By experiment, one obtains for Ca2B6O11(H2O)5 (at 656 nm, colemanite, least principal value) a refractive index of 1.5835.

Measurements on Mg3B7O13Cl (at 589 nm, β-boracite, cubic, phase stable above 265 C) yield a refractive index of 1.6714.

Measurements on PbSiO3 (at 589 nm, monoclinic, least principal value) yield a refractive index of 1.947.

Measurements on MgF2 (film, at 633 nm) yield a refractive index of 1.377.

Measurements on CaFeSi2O6 (C2/c, at 589 nm, hedenbergite, least principal value) yield a refractive index of 1.745.

Measurements on RbH2AsO4 (at 546 nm, along c) yield a refractive index of 1.5241.

Measurements on TlRh(SO4)2(H2O)12 (at 670.8 nm, alum) yield a refractive index of 1.546.

By experiment, one obtains for Sb2O3 (powder, pigment) a refractive index of 2.